Values from experiment

Pr2Fe14BH5 (300 K) by measurement -> saturation moment per atom 1.54 μB
ErCo1.4Fe0.6H3.5 (Fd-3m, MgCu2 type) by measurement -> saturation moment per atom 0.585 μB
NiFe2O4 (Fd-3m, spinel, 10 K) by measurement -> saturation moment per atom 0.3007 μB
Fe0.495Ni0.505 (300 K) by measurement -> saturation moment per atom 1.61 μB